Values from experiment

formula, source, unit cell
V2AlC (P63/mmc), experimental, "a = 2.91 Å, c = 13.1 Å"
"PbMoO4 (I41/a, scheelite)", experimental, "a = 5.47 Å, c = 12.18 Å"
"PbNb2O6 (orthorhombic, 298 K)", experimental, "a = 17.51 Å, b = 17.82 Å"
Cu2GeSe3 (monoclinic), experimental, b = 3.956 Å
Mg3Al2N4 (hexagonal), experimental, "a = 3.287 Å, c = 10.75 Å"
Sr2InSbO6 (cubic), experimental, a = 8.098 Å
"Fe (γ (fcc), reported volume of γ-Fe, precipitates in Cu)", experimental, a = 3.577 Å
FeSi (P213), experimental, a = 4.495 Å